Measurements on NaB14.8 (orthorhombic NaB15 type) yield a unit cell of a = 5.85 Å, b = 8.41 Å, c = 10.3 Å.

By experiment, one obtains for Sr2TiO4 (I4/mmm, K2MgF4 type) a unit cell of a = 3.88 Å, c = 12.6 Å.

By experiment, one obtains for Pr0.5Sr0.5Mn0.8Fe0.2O3 (powder, orthorhombic perovskite, 298 K) a unit cell of a = 5.37 Å, b = 5.44 Å, c = 7.7 Å.

By experiment, one obtains for Pb2Cu(BO3)2 a unit cell of a = 5.63 Å, b = 8.76 Å, c = 6.2 Å.

By experiment, one obtains for Al2O3 (ε) a unit cell of a = 7.85 Å, c = 16.18 Å.

By experiment, one obtains for LiBr a unit cell of a = 5.5 Å.

By experiment, one obtains for ZnGa2S4 (defect chalcopyrite, structure type marked uncertain, 298 K) a unit cell of a = 5.27 Å, c = 10.44 Å.

Measurements on NiCr2O4 (I41/amd, powder, tetragonally distorted spinel, body-centred tetragonal cell, 77 K) yield a unit cell of a = 5.76 Å, c = 8.5 Å.

Measurements on BaCl2(H2O)2 yield a unit cell of a = 6.69 Å, b = 10.85 Å, c = 7.15 Å.

By experiment, one obtains for CuGa0.25In0.75S1.5Se0.5 (film, chalcopyrite, sphalerite subcell, spray-pyrolysed) a unit cell of a = 5.59 Å.

By experiment, one obtains for HBr (face-centred orthorhombic, 100 K) a unit cell of a = 5.55 Å, b = 5.64 Å, c = 6.06 Å.

By experiment, one obtains for GdCoB4 (298 K) a unit cell of b = 11.56 Å.

Measurements on S (orthorhombic, 298 K) yield a unit cell of a = 12.92 Å, b = 24.55 Å, c = 10.48 Å.

By experiment, one obtains for YNiGe (TiNiSi type) a unit cell of a = 6.97 Å, b = 4.21 Å, c = 7.26 Å.

By experiment, one obtains for Nd2TeO6 (hexagonal) a unit cell of a = 10.77 Å, c = 10.18 Å.

Measurements on K0.5Bi0.5TiO3 (cubic perovskite, above 410 C) yield a unit cell of a = 3.95 Å.

Measurements on V5B6 (orthorhombic) yield a unit cell of a = 3.06 Å, b = 21.25 Å, c = 2.97 Å.

Measurements on CrS (P63/mmc, NiAs type) yield a unit cell of a = 3.46 Å, c = 5.78 Å.

By experiment, one obtains for Ca2MgOsO6 (rock-salt-ordered double perovskite) a unit cell of a = 5.41 Å, b = 5.54 Å, c = 7.7 Å.

Measurements on Nb2N (hexagonal) yield a unit cell of c = 4.96 Å.

By experiment, one obtains for Na2Fe5Si8O22(OH)2 (riebeckite, 298 K) a unit cell of a = 9.73 Å, b = 18.07 Å, c = 5.33 Å.

By experiment, one obtains for NaHSi2O5(H2O) (grumantite) a unit cell of a = 15.98 Å, b = 18.25 Å, c = 7.16 Å.

Measurements on CdNd2Se4 (I-43d, Th3P4 type) yield a unit cell of a = 8.9 Å.

Measurements on ZrMnNi (P63/mmc, C14, nominal composition, C14 and C15 coexist) yield a unit cell of a = 4.99 Å, c = 8.15 Å.